Reported measurements

[lab-measured] LiTaO3 (ferroelectric, 3m, unclamped (constant stress), along c): static permittivity = 47
[lab-measured] Ca0.7La0.3Ti0.7Ga0.3O3 (ceramic, at 8 GHz): static permittivity = 49.4
[lab-measured] H3BO3 (ceramic, microwave frequency, cold sintered, 97.7% dense): static permittivity = 2.84
[lab-measured] Pb0.2Ca0.8(Ca0.3333Nb0.6667)0.8Ti0.2O3 (ceramic, microwave frequency): static permittivity = 51.7
[lab-measured] ZrO2 (film, tetragonal, as-deposited MOCVD film, average over 5 kHz to 1 MHz): static permittivity = 19
[lab-measured] Ba3Zn0.9Co0.1NbTaO9 (ceramic, perovskite, at microwave frequency, over 95.5% dense): static permittivity = 38.95
[lab-measured] Cr2O3 (R-3c, corundum, in the basal plane, 298 K): static permittivity = 10.33
[lab-measured] NaCl (DC, 298 K): static permittivity = 6.12
[lab-measured] BaTiO3 (amorphous, film, at 100 kHz, RF sputtered, unannealed, 300 K): static permittivity = 18.5
[lab-measured] Nb2O5 (B, 70 Hz to 100 MHz, along c, 298 K): static permittivity = 35
[lab-measured] Be3Al2Si6O18 (beryl, at about 100 MHz, greenish crystal, along c): static permittivity = 5.5
[lab-measured] Bi0.36Pb0.64Sc0.36Ti0.64O3 (ceramic, perovskite, near morphotropic phase boundary): static permittivity = 2000
[lab-measured] KNbO3 (unclamped, along a, 298 K): static permittivity = 150
[lab-measured] TiO2 (ceramic, approximate, high-purity, microwave frequency): static permittivity = 100
[lab-measured] NaF: static permittivity = 5.07
[lab-measured] Bi12TiO20 (at 1 kHz): static permittivity = 47